[lab-measured] IrSbS (P213, tolovkite): unit cell = a = 6.027 Å
[lab-measured] CdIn2S4 (Fd-3m, spinel): unit cell = a = 10.86 Å
[lab-measured] RuTe2 (Pa-3, C2 (pyrite type)): unit cell = a = 6.36 Å
[lab-measured] NiI2 (R-3m, CdCl2 type): unit cell = c = 19.83 Å
[lab-measured] ZrO2 (cubic): unit cell = a = 5.065 Å
[lab-measured] PtO2 (polytype III): unit cell = a = 3.11 Å, c = 12.6 Å
[lab-measured] SrRh2 (Fd-3m, MgCu2 type, sintered under argon): unit cell = a = 7.695 Å
[lab-measured] Bi1.8La0.2NiMnO6 (film, pseudocubic, out-of-plane, epitaxial on SrTiO3(001)): unit cell = c = 3.87 Å
[lab-measured] Y (hcp): unit cell = a = 3.648 Å, c = 5.732 Å
[lab-measured] Tl2Ba2Ca3Cu4O12 (powder, Tl-2234, nominal formula, Tl-deficient): unit cell = a = 3.849 Å, c = 42.049 Å
[lab-measured] Ta0.28B0.72 (P6/mmm, AlB2 type, high-boron composition of TaB2 phase): unit cell = c = 3.291 Å
[lab-measured] Rh0.3Cr0.7 (ε hcp, quenched from 1300 to 900 C): unit cell = a = 2.649 Å, c = 4.274 Å
[lab-measured] Zn (P63/mmc, hcp): unit cell = a = 2.67 Å, c = 4.966 Å
[lab-measured] CrSbO4 (rutile): unit cell = a = 4.586 Å, c = 3.048 Å
[lab-measured] MgGd (Pm-3m, CsCl type): unit cell = a = 3.818 Å
[lab-measured] NiZn (P4/mmm, L1_0, face-centred tetragonal cell): unit cell = a = 3.87 Å
[lab-measured] (NH4)4PaF8 (monoclinic): unit cell = a = 13.18 Å, b = 6.71 Å, c = 13.22 Å
[lab-measured] (NO)Hf(NO3)5 (I41/a, 153 K): unit cell = a = 13.659 Å, c = 25.475 Å
[lab-measured] LiCuCrF6 (P42/mnm, rutile): unit cell = a = 4.616 Å, c = 3.057 Å
[lab-measured] YCrO3 (GdFeO3-type perovskite, ambient conditions): unit cell = a = 5.243 Å, b = 5.524 Å, c = 7.536 Å
[lab-measured] Ag1.55Cu0.45S (cubic, form II, 389 K): unit cell = a = 4.825 Å
[lab-measured] Th7Fe3 (P63mc, Th7Fe3 type): unit cell = a = 9.85 Å, c = 6.15 Å
[lab-measured] Gd10Cl17C4: unit cell = a = 8.498 Å, b = 9.174 Å, c = 11.462 Å
[lab-measured] Ti (Im-3m, bcc, high-temperature phase, above 882 C): unit cell = a = 3.31 Å
[lab-measured] BaTlP3O9(H2O)1 (II): unit cell = a = 7.39 Å, b = 17.72 Å, c = 7.21 Å
[lab-measured] NaCl (powder): unit cell = a = 5.631 Å
[lab-measured] Pu (powder, α, enriched to 99.9% 242Pu, 140 K): unit cell = a = 6.133 Å, b = 4.782 Å, c = 10.896 Å
[lab-measured] TaC (Fm-3m, B1 (NaCl type)): unit cell = a = 4.453 Å
[lab-measured] FeHf2 (Fd-3m, Ti2Ni type, 298 K): unit cell = a = 12.04 Å
[lab-measured] TaSe2 (P63/mmc, 2H): unit cell = a = 3.434 Å, c = 12.692 Å
[lab-measured] Ti2N (δ', nominal composition, outside single-phase range, 298 K): unit cell = a = 4.14 Å, c = 8.805 Å
[lab-measured] ReP4 (orthorhombic, 298 K): unit cell = a = 6.227 Å, b = 9.231 Å, c = 10.854 Å